WO2 | lab-measured | formation enthalpy -138.8 kcal/mol
BaS (298 K) | lab-measured | formation enthalpy -110 kcal/mol
Sr3N2 (298 K) | lab-measured | formation enthalpy -97.4 kcal/mol
WO2Cl2 (298 K) | lab-measured | formation enthalpy -186.5 kcal/mol
SrB6 (298 K) | lab-measured | formation enthalpy -50.4 kcal/mol
Ni(NO3)2 (298 K) | lab-measured | formation enthalpy -101.5 kcal/mol
AlCl3 (monoclinic, 298 K) | lab-measured | formation enthalpy -166.8 kcal/mol
UO2.25 (298 K) | lab-measured | formation enthalpy -270 kcal/mol
B4C (298 K) | lab-measured | formation enthalpy -18.9 kcal/mol
CaO (Fm-3m, NaCl structure) | lab-measured | formation enthalpy -152 kcal/mol
Na2SO4 (291 K) | lab-measured | formation enthalpy -330.48 kcal/mol
Ba(OH)2 | lab-measured | formation enthalpy -217 kcal/mol
KCNS (thiocyanate, 298 K) | lab-measured | formation enthalpy -48.62 kcal/mol
LaH2 | lab-measured | formation enthalpy -49.6 kcal/mol
PrO2 | lab-measured | formation enthalpy -231 kcal/mol
NH4Cl (solid, 298 K) | lab-measured | formation enthalpy -75.23 kcal/mol
SiO2 (tridymite) | lab-measured | formation enthalpy -217.1 kcal/mol
Hg2Cl2 (calomel, 298 K) | lab-measured | formation enthalpy -63.4 kcal/mol
ZrC (298.15 K) | lab-measured | formation enthalpy -46.3 kcal/mol
Ca2Al4Si8O24(H2O)7 (leonhardite) | lab-measured | formation enthalpy -3400.9 kcal/mol
UO2Cl2(H2O) (P21/m, 298 K) | lab-measured | formation enthalpy -381.8 kcal/mol
TiB2.022 (recalculated with revised B2O3 formation enthalpy, 298 K) | lab-measured | formation enthalpy -77.1 kcal/mol
RbI (293 K) | lab-measured | formation enthalpy -81 kcal/mol
NiSO4 (298 K) | lab-measured | formation enthalpy -213 kcal/mol